Laboratory data

According to lab measurements, ErCo1.4Fe0.6 (Fd-3m, MgCu2 type) has a saturation moment per atom of 1.62 μB. In the laboratory, Fe3O4 (Fd-3m, magnetite, inverse spinel, low temperature) shows a saturation moment per atom of 0.586 μB. According to lab measurements, YCo4B has a saturation moment per atom of 0.5 μB. According to lab measurements, Eu0.74Nd0.26O0.74N0.26 (Fm-3m, NaCl type, 4.2 K) has a saturation moment per atom of 2.09 μB. In the laboratory, Mg1.5FeSn0.5O4 (Fd-3m, spinel, quenched from 900 C) shows a saturation moment per atom of 0.0957 μB. In the laboratory, GdCo4.75Al0.25 (4.2 K) shows a saturation moment per atom of 0.183 μB. According to lab measurements, Ni (close-packed cubic) has a saturation moment per atom of 0.6 μB. According to lab measurements, NiAl0.25Fe1.75O4 (spinel) has a saturation moment per atom of 0.186 μB.